{"formula": "Ca(Al0.5Ta0.5)O3 (perovskite, monoclinic)", "source": "experimental", "unit cell": "a = 3.81 Å, b = 3.8 Å, c = 3.81 Å"}
{"formula": "CuFe2O4 (tetragonally distorted spinel, pseudo-cubic spinel cell, 298 K)", "source": "experimental", "unit cell": "a = 8.24 Å, c = 8.68 Å"}
{"formula": "Ti3In (P63/mmc, Ni3Sn type)", "source": "experimental", "unit cell": "a = 5.85 Å"}
{"formula": "TiSi2 (C54)", "source": "experimental", "unit cell": "b = 4.78 Å"}
{"formula": "Ag2In6SnS12 (polycrystal, cubic)", "source": "experimental", "unit cell": "a = 10.76 Å"}
{"formula": "SiO2 (P3121, α-quartz, 298 K)", "source": "experimental", "unit cell": "a = 4.91 Å, c = 5.4 Å"}
{"formula": "Hf6Ni7Al16 (Fm-3m, G phase, Mg6Cu16Si7 type, nominal composition)", "source": "experimental", "unit cell": "a = 12 Å"}
{"formula": "InFeZnO4 (R-3m, (1,1)-type)", "source": "experimental", "unit cell": "c = 26.09 Å"}
{"formula": "K2CoF4 (I4/mmm, K2NiF4 type)", "source": "experimental", "unit cell": "a = 4.07 Å, c = 13.09 Å"}
{"formula": "InFeZn10O13 (P63/mmc, (1,10)-type)", "source": "experimental", "unit cell": "a = 3.27 Å, c = 64.02 Å"}
{"formula": "Al2O3 (η)", "source": "experimental", "unit cell": "a = 7.9 Å"}
{"formula": "(NH4)2IrF6 (powder, hexagonal)", "source": "experimental", "unit cell": "a = 5.98 Å, c = 4.79 Å"}
{"formula": "AmCl3 (hexagonal)", "source": "experimental", "unit cell": "a = 7.38 Å, c = 4.25 Å"}
{"formula": "Zr0.8Mn2.2 (P63/mmc, C14, unbaked)", "source": "experimental", "unit cell": "a = 4.99 Å, c = 8.2 Å"}
{"formula": "TmBa2Cu3O7 (nominal O7)", "source": "experimental", "unit cell": "a = 3.81 Å"}
{"formula": "Cu2GeSe3 (tetragonal, zincblende-like subcell, half the doubled c axis)", "source": "experimental", "unit cell": "c = 5.49 Å"}
{"formula": "Rb2MgC60 (fcc, nominal composition, RbCl by-product present)", "source": "experimental", "unit cell": "a = 14.43 Å"}
{"formula": "HgGa2Te4 (F-43m, α)", "source": "experimental", "unit cell": "a = 6.01 Å"}
{"formula": "Ca(VO3)2(H2O)2 (metarossite)", "source": "experimental", "unit cell": "a = 6.21 Å, b = 7.07 Å, c = 7.77 Å"}
{"formula": "Ni3S4 (Fd-3m, spinel)", "source": "experimental", "unit cell": "a = 9.49 Å"}
{"formula": "MoS2 (molybdenite)", "source": "experimental", "unit cell": "a = 3.16 Å, c = 12.32 Å"}
{"formula": "Mg3(OH)F(SO4)(B(OH)4)2 (sulfoborite)", "source": "experimental", "unit cell": "a = 10.13 Å, b = 12.54 Å, c = 7.78 Å"}
{"formula": "Li2ZnSnS4 (orthorhombic)", "source": "experimental", "unit cell": "a = 6.37 Å, b = 6.73 Å, c = 7.96 Å"}
{"formula": "YBa2Cu3O6.76 (polycrystal)", "source": "experimental", "unit cell": "a = 3.84 Å, b = 3.89 Å, c = 11.73 Å"}